| compound | superconducting temperature [K], measured |
|---|---|
| Mg0.86Sc0.14B2 (AlB2 type, peak of surface resistance derivative, broad transition, reads 4-5 K low) | 23 |
| MoRuP (Pnma, Co2P type) | 15.5 |
| Nb0.5V1.5Zr | 4.3 |
| ThTl3 (Pm-3m, L1_2) | 0.87 |
| LaRhSn (P-62m, ZrNiAl type, along c) | 1.83 |
| CaIr2 | 6.15 |
| Zr | 0.5 |
| Sr0.1Bi2Se3 (zero field, before irradiation) | 3 |
| Pr4Fe2As2Te0.88O4 (I4/mmm, 42214 type, maximum Tc) | 25 |
| BaPtSi3 (BaNiSn3 type) | 2.25 |
| La1.6Sr0.4Ca0.8Y0.2Cu2O6 (I4/mmm, ceramic, 326 structure, tetragonal, zero resistance, nominal composition, O2-HIP annealed) | 27 |
| MgB2 (film, highest, c-axis oriented 800 nm CVD film on Al2O3) | 39 |
| Tl2Ba2CuO6 (Tl-2201, optimally doped) | 91 |
| Ti60Hf5Nb35 (polycrystal, recrystallized 875 C, then cold drawn wire) | 8.5 |
| Nb0.277Ti0.463Mo0.2605 (bcc, quenched from 1100 C) | 4.3 |
| NbSe2 (layered) | 7 |